- Mg2NiH4 (cubic): unit cell (experimental) a = 6.465 Å
- CuFe2O4 (spinel, quenched): unit cell (experimental) a = 8.37 Å
- UCu5 (F-43m, AuBe5 type): unit cell (experimental) a = 7.038 Å
- Ce0.9Rh4Sb10.2Sn1.8 (Im-3, filled skutterudite): unit cell (experimental) a = 9.265 Å